Reported measurements

Researchers measured Al70.4Pd21.2Mn8.4 (icosahedral quasicrystal) and found that its density is 5080 kg/m³.
When Te (hexagonal) is measured, the density is 6250 kg/m³.
Researchers measured Ne (solid, 20 K) and found that its density is 1480 kg/m³.
Researchers measured PbF2 (Fm-3m, cubic, fluorite type (C1)) and found that its density is 7660 kg/m³.
Researchers measured Ba (400 K) and found that its density is 3580 kg/m³.
When InSb (cubic -43m) is measured, the density is 5770 kg/m³.
When FeCr2O4 is measured, the density is 5000 kg/m³.
Researchers measured Zn(NO3)2(H2O)6 and found that its density is 2020 kg/m³.
When HgS (black) is measured, the density is 7700 kg/m³.
When Cu (commercial purity, 293 K) is measured, the density is 8930 kg/m³.
When Th (α, 700 K) is measured, the density is 11600 kg/m³.
When CO (solid, solid cryogen) is measured, the density is 1030 kg/m³.
Researchers measured MgCl2(H2O)12 (monoclinic) and found that its density is 1240 kg/m³.
Researchers measured SiO2 (β-quartz, high-temperature phase) and found that its density is 2530 kg/m³.
Researchers measured W (600 K) and found that its density is 19200 kg/m³.
Researchers measured Au (293 K) and found that its density is 19300 kg/m³.
When Cu0.706Zn0.294 (brass, nominal 70/30 by weight) is measured, the density is 8550 kg/m³.
Researchers measured Ba2NaNb5O15 (orthorhombic 2mm) and found that its density is 5300 kg/m³.
When Fe3O4 (cubic, 293 K) is measured, the density is 5180 kg/m³.
When Zr (298 K) is measured, the density is 6520 kg/m³.
Researchers measured TlI (288 K) and found that its density is 7100 kg/m³.
When W is measured, the density is 19200 kg/m³.
When SiC (cubic, 298 K) is measured, the density is 3170 kg/m³.
Researchers measured CaBr2(H2O)6 and found that its density is 2230 kg/m³.